Experimental results

[experimental] PrBa2Cu3O7 (Pr moments): magnetic order = antiferromagnetic
[experimental] PuCl3 (P63/m, LaCl3 type): magnetic order = antiferromagnetic
[experimental] CoCl2 (rhombohedral, ferromagnetic sheets stacked antiferromagnetically, below Néel temperature): magnetic order = antiferromagnetic
[experimental] DyBa2Cu3O6.9 (Dy moments, below 0.90 K, oxygen content approximate): magnetic order = antiferromagnetic
[experimental] Zr0.9Hf0.1Zn2 (Fd-3m, polycrystal, cubic Laves phase, MgCu2 type, 4.2 K): magnetic order = ferromagnetic
[experimental] SmBa2Cu3O7 (oxygen content 7-x, x not stated; rare-earth moments): magnetic order = antiferromagnetic
[experimental] CsNiBr3: magnetic order = antiferromagnetic
[experimental] CrSBr (4-layer exfoliated flake): magnetic order = antiferromagnetic
[experimental] Tb0.91Y0.09Sb: magnetic order = antiferromagnetic
[experimental] Cr3GeN (tetragonal distorted perovskite, stuffed U3Si type): magnetic order = antiferromagnetic
[experimental] Co75B10Si15 (amorphous, rapidly quenched from the liquid): magnetic order = ferromagnetic
[experimental] Co (hcp): magnetic order = ferromagnetic